Reported measurements

TiB2 (P6/mmm, AlB2 type, 100 g load, mean of 2275-3025) by measurement -> Knoop hardness 2575 kgf/mm²
TiC (cubic) by measurement -> Knoop hardness 3200 kgf/mm²
CdSe (hexagonal, point group 6mm, 20 g load) by measurement -> Knoop hardness 90 kgf/mm²
W (Im-3m, (110) face, bcc, along [001]) by measurement -> Knoop hardness 409 kgf/mm²
B (film, CVD boron fibre on tungsten core) by measurement -> Knoop hardness 3200 kgf/mm²
MnO (Fm-3m, (100) face, NaCl type, along [100]) by measurement -> Knoop hardness 252 kgf/mm²
BaF2 (500 g load) by measurement -> Knoop hardness 82 kgf/mm²
InSb (25 g load, orientation-dependent) by measurement -> Knoop hardness 220 kgf/mm²
ThC2 (monoclinic) by measurement -> Knoop hardness 700 kgf/mm²
CdS (25 g load, orientation-dependent) by measurement -> Knoop hardness 55 kgf/mm²
SiO2 (amorphous, 298 K) by measurement -> Knoop hardness 550 kgf/mm²
MgO (periclase, 600 g load, perpendicular to cleavage planes) by measurement -> Knoop hardness 692 kgf/mm²
TiN (100 g load, approximate value) by measurement -> Knoop hardness 1800 kgf/mm²
C (Fd-3m, diamond) by measurement -> Knoop hardness 7700 kgf/mm²
GaSb by measurement -> Knoop hardness 448 kgf/mm²
ZrN (Fm-3m, rock-salt (B1)) by measurement -> Knoop hardness 1510 kgf/mm²
W2C (approximate) by measurement -> Knoop hardness 2550 kgf/mm²
Al2O3 (R-3c, ruby, doped with 1.6e19 cm-3 Cr3+, 300 K) by measurement -> Knoop hardness 2100 kgf/mm²
InSb (F-43m, zinc-blende) by measurement -> Knoop hardness 220 kgf/mm²
BN (cubic, abrasive grain) by measurement -> Knoop hardness 4700 kgf/mm²
BeO (ceramic) by measurement -> Knoop hardness 1000 kgf/mm²
AgCl (200 g load) by measurement -> Knoop hardness 10 kgf/mm²
TiC (Fm-3m, NaCl type, load 0.05 kgf) by measurement -> Knoop hardness 2800 kgf/mm²
NbC (cubic, 1373 K) by measurement -> Knoop hardness 480 kgf/mm²
Al2O3 (ceramic, 100 g load, <1% MgO, grain size 3 um) by measurement -> Knoop hardness 1570 kgf/mm²
SrF2 by measurement -> Knoop hardness 154 kgf/mm²
(ZnS)0.949(CuInS2)0.051 (F-43m, zincblende) by measurement -> Knoop hardness 211 kgf/mm²
Al2O3 (corundum, abrasive grain) by measurement -> Knoop hardness 2080 kgf/mm²
Al2O3 (ceramic) by measurement -> Knoop hardness 2260 kgf/mm²
Au (Fm-3m) by measurement -> Knoop hardness 60 kgf/mm²
Be (film, deposited at 350-425 °C, 298 K) by measurement -> Knoop hardness 240 kgf/mm²
MgO (periclase) by measurement -> Knoop hardness 690 kgf/mm²